## ZrAs2 (PbCl2-like, Pbnm axis setting)
Experimental results
unit cell: a = 9.027 Å, b = 6.801 Å, c = 3.689 Å

## K2SrNi(NO2)6 (J2_1 or related cubic structure)
Experimental results
unit cell: a = 10.51 Å

## Rb0.44MoO3
Experimental results
unit cell: a = 7.724 Å, b = 37.624 Å, c = 7.385 Å

## NH4ReO4 (I41/a, H0_4 type)
Experimental results
unit cell: a = 5.88 Å, c = 12.97 Å

## CaTiSiO5 (titanite)
Experimental results
unit cell: a = 6.55 Å, b = 8.7 Å, c = 7.43 Å

## Ge3N4 (P31c, α)
Experimental results
unit cell: a = 8.196 Å, c = 5.93 Å

## MnS2 (Pa-3, hauerite)
Experimental results
unit cell: a = 6.107 Å

## K3Bi (P63/mmc, Na3As type)
Experimental results
unit cell: a = 6.178 Å, c = 10.933 Å

## LaFe0.99Zr0.01O3 (powder, orthorhombic perovskite, 298 K)
Experimental results
unit cell: a = 5.569 Å, b = 7.856 Å, c = 5.561 Å

## K2GaSb2 (orthorhombic)
Experimental results
unit cell: a = 15.062 Å, b = 10.373 Å, c = 9.145 Å

## K3NbO4
Experimental results
unit cell: a = 12.05 Å, b = 14.34 Å, c = 10.5 Å

## Cu4InYb (F-43m, powder, AuBe5 type)
Experimental results
unit cell: a = 7.157 Å

## Al8Pb9O21 (Pa-3, cubic)
Experimental results
unit cell: a = 13.26 Å

## AuCu (P4/mmm, L10 (AuCu I), four-atom cell)
Experimental results
unit cell: a = 3.98 Å

## MgCuSb
Experimental results
unit cell: a = 6.15 Å

## Se (P3221, hexagonal)
Experimental results
unit cell: a = 4.337 Å, c = 4.944 Å